Measured properties

As measured, CsI (CsCl type, 140 K) is found to have a Grüneisen parameter of 2.01.
ZrSiO4 (298 K) was studied experimentally, and its Grüneisen parameter equals 1.08.
Sc (P63/mmc, hcp, lattice part) was studied experimentally, and its Grüneisen parameter equals 1.17.
NiFe2O4 (trevorite) was studied experimentally, and its Grüneisen parameter equals 1.24.